Task: give the experimental result for Pt (printed as conductivity, 298 K).
Answer: resistivity 10.6 μΩ cm

Q: What resistivity has been measured for Cu0.15Zn0.85 (ε, approximate, read from composition curve, 298 K)?
A: 11 μΩ cm.

Q: What resistivity has been measured for Li (293 K)?
A: 9.446 μΩ cm.

Task: give the experimental result for Cu0.6Ni0.4 (40% Ni, 300 K).
Answer: resistivity 52.5 μΩ cm